{"formula": "W (penetration depth above 2 um, for C)", "source": "measured", "activation energy of diffusion [eV]": 2.1543}
{"formula": "Co (Fm-3m, α (fcc), for Co)", "source": "measured", "activation energy of diffusion [eV]": 2.99}
{"formula": "CaF2 (for F, 633 to 943 K)", "source": "measured", "activation energy of diffusion [eV]": 0.91}
{"formula": "LiNbO3 (effective, proton exchange in benzoic acid, for H, along c)", "source": "measured", "activation energy of diffusion [eV]": 0.974}
{"formula": "Si (interstitial impurity, for H)", "source": "measured", "activation energy of diffusion [eV]": 0.48}
{"formula": "CsCl (for Xe, 763 to 873 K)", "source": "measured", "activation energy of diffusion [eV]": 0.9}
{"formula": "Ge (for Cu, 623 to 1023 K)", "source": "measured", "activation energy of diffusion [eV]": 0.33}
{"formula": "TiO2 (P42/mnm, rutile, for O, along c)", "source": "measured", "activation energy of diffusion [eV]": 2.862}